Experimental results

[experimental] Tb0.91Y0.09Sb: Néel temperature = 14 K
[experimental] LuMn6Ge6: Néel temperature = 509 K
[experimental] MnO (lambda-point, with break in susceptibility): Néel temperature = 116 K
[experimental] Sr3Ir2O7 (weak ferromagnetic moment at onset): Néel temperature = 285 K
[experimental] Ca2HoRuO6 (double perovskite): Néel temperature = 12 K
[experimental] FeO (Fm-3m, wustite, approximate): Néel temperature = 200 K
[experimental] PrNiO3 (orthorhombic perovskite, first-order, coincides with insulator-metal transition, approximate): Néel temperature = 130 K
[experimental] UPdIn (P-62m, ZrNiAl type, upper of two magnetic transitions): Néel temperature = 21 K
[experimental] Pt(NH3)4CuCl4: Néel temperature = 0.5 K
[experimental] KCuF3: Néel temperature = 40 K
[experimental] Mn(ReO4)2: Néel temperature = 3.1 K
[experimental] HoMnO3 (hexagonal): Néel temperature = 75 K